Experimental results

composition, source, unit cell
"Sr2MnGe2O7 (P-421m, ceramic, melilite type)", lab-measured, "a = 8.24 Å, c = 5.34 Å"
TiO2 (TiO2(B)), lab-measured, "a = 12.163 Å, b = 3.735 Å, c = 6.513 Å"